{"formula": "NiCr2O4 (self-diffusion, for Cr, 1273 K)", "source": "lab-measured", "diffusion coefficient [cm²/s]": 2.8e-13}
{"formula": "SiO2 (amorphous, for P, 1273 K)", "source": "lab-measured", "diffusion coefficient [cm²/s]": 8.1e-14}
{"formula": "Si (approximate, for Ce, 1323 K)", "source": "lab-measured", "diffusion coefficient [cm²/s]": 3.9e-13}
{"formula": "Co0.74Fe2.26O4 (self-diffusion, depends on oxygen pressure, for Fe, 1403 K)", "source": "lab-measured", "diffusion coefficient [cm²/s]": 2e-09}
{"formula": "Zr (P63/mmc, α, for Fe, in the basal plane, 1131 K)", "source": "lab-measured", "diffusion coefficient [cm²/s]": 9.9e-07}
{"formula": "Cu1.77Se (interdiffusion against Cu1.77Ag0.05Se, for Ag, 471 K)", "source": "lab-measured", "diffusion coefficient [cm²/s]": 7e-07}
{"formula": "Zr (P63/mmc, α, for Cu, along c, 1008 K)", "source": "lab-measured", "diffusion coefficient [cm²/s]": 1.13e-08}
{"formula": "Fe3O4 (for Fe, 1273 K)", "source": "lab-measured", "diffusion coefficient [cm²/s]": 2e-09}
{"formula": "LiNbO3 (for Ti, in the basal plane, 1273 K)", "source": "lab-measured", "diffusion coefficient [cm²/s]": 1.4e-12}
{"formula": "Si (for P, 1323 K)", "source": "lab-measured", "diffusion coefficient [cm²/s]": 1.2e-13}
{"formula": "Fe (Fm-3m, fcc, approximate, carbon in austenite, for C, 1273 K)", "source": "lab-measured", "diffusion coefficient [cm²/s]": 3e-07}
{"formula": "Zr (P63/mmc, α, for Ni, 1103 K)", "source": "lab-measured", "diffusion coefficient [cm²/s]": 8e-07}